Laboratory data

In the laboratory, Na6K2Si6Al6O24(SO4)(H2O)2 (P63, pitiglianoite, measured specific gravity) shows a density of 2.37 g/cm³. According to lab measurements, Se (red, monoclinic α, 293 K) has a density of 4.48 g/cm³. In the laboratory, YbP shows a density of 7.907 g/cm³. In the laboratory, Ca3(PO4)2 (P21/c, α) shows a density of 2.81 g/cm³. In the laboratory, Ca3(PO4)2 (β) shows a density of 3.067 g/cm³. In the laboratory, RhAs2 (P21/c, arsenopyrite, 298 K) shows a density of 8.15 g/cm³. According to lab measurements, CaSO4 (anhydrite) has a density of 3 g/cm³. According to lab measurements, Cs2UO4 (ceramic, theoretical density from X-ray lattice parameters, hot-pressed sample, 298 K) has a density of 6.57 g/cm³. In the laboratory, PbZrF6 (Cmme) shows a density of 5.9 g/cm³. In the laboratory, Cu26Ta2Sn6S32 (polycrystal, cubic, calculated from lattice parameter) shows a density of 4.83 g/cm³. According to lab measurements, SrCo0.5Re0.5O3 (perovskite, from unit-cell volume) has a density of 6.919 g/cm³. According to lab measurements, UO2TeO3 (schmitterite) has a density of 6.88 g/cm³. According to lab measurements, ZnCl2 (specific gravity) has a density of 2.91 g/cm³. According to lab measurements, Hg3SiS2F6 (β, hexagonal, direct experimental density) has a density of 6.73 g/cm³. According to lab measurements, Ca2Na3(SO4)3(OH) (cesanite) has a density of 2.79 g/cm³. In the laboratory, KAlSi3O8 (orthoclase, printed as specific gravity) shows a density of 2.6 g/cm³.